Reported measurements

According to lab measurements, Al (film) has a bulk plasmon energy of 14.7 eV. In the laboratory, Sn (optical, agrees with energy-loss values) shows a bulk plasmon energy of 13.8 eV. According to lab measurements, C (graphite) has a bulk plasmon energy of 26 eV. In the laboratory, NbS2 (pi plasmon only, q perpendicular to c, in the basal plane) shows a bulk plasmon energy of 8.7 eV.